| compound | unit cell, experimental |
|---|---|
| BaTiO3 (P4mm, tetragonal, phase stable 263-397 K) | a = 3.994 Å, c = 4.038 Å |
| SiO2 (P6222, high-quartz) | a = 5.038 Å, c = 5.46 Å |
| CuSmW2O8 (α-LiPrW2O8 type) | a = 7.407 Å, b = 7.944 Å, c = 7.174 Å |
| Fe3(Cr(CN)6)2(H2O)6 (powder) | a = 10.426 Å |
| N2H5Br (solid, monoclinic) | a = 12.85 Å, b = 4.54 Å, c = 11.94 Å |
| CuAl2 (I4/mcm, C16, stable form) | a = 6.05 Å, c = 4.87 Å |
| FeCl3 (hexagonal, 298 K) | c = 17.44 Å |
| Mn3AlGaGe3O12 (Ia-3d, garnet) | a = 11.975 Å |
| Sr2FeGe2OS6 (tetragonal, 100 K) | a = 9.418 Å, c = 6.147 Å |
| Na6Pb4(BeF4)6F2 (P63/m, apatite) | c = 7.028 Å |
| As2O3 (claudetite II) | c = 9.115 Å |
| Rb2Hg3Te4 (orthorhombic) | a = 12.177 Å, b = 7.245 Å, c = 14.545 Å |